Experimental results

formula	formation enthalpy (measured) [kcal/mol]
LaN (298 K)	-72
PH4I (298 K)	-15.8
MnO (298 K)	-93
Co(NH3)5Cl3 ([Co(NH3)5Cl]Cl2)	-243.1
Ca2SiO4 (γ, 298 K)	-546.2
FeI2 (CdI2 type (I), 298 K)	-25
CoO (298 K)	-58
Fe3C (298 K)	5.69
CdSO4 (298 K)	-222.5
SO3 (γ)	-106
Be3N2 (α, cubic, 298 K)	-140.6
Na2Si2O5 (unstable crystalline form, 298 K)	-587.28
CsN3 (298 K)	-4.7
La2(SO4)3(H2O)9 (298 K)	-1589
CuCl (291 K)	-34.3
RbH (298 K)	-12
Na2O2	-119.8
Sb2(SO4)3 (298 K)	-575
Nd2(SeO3)3(H2O)8 (amorphous, 298 K)	-1230.3
H3PO3 (298 K)	-232.2
BeCl2 (298.15 K)	-122.4
NbOCl2	-185
Na2CO3(H2O)7 (298 K)	-765.1
Mg4Al10Si7O31(OH)4 (yoderite, 298 K)	-4271.2
KClO3 (monoclinic, 298 K)	-93.5
RbO2 (298 K)	-66.7
Ca(ClO4)2	-175.56
Pb3V2O8 (powder, from the elements, 298.15 K)	-567.7
K2CrCl4	-303.6
FeSO4(H2O)7 (298 K)	-718.7
Hg(CN)2 (298 K)	62.8
TaC (cubic)	-36.8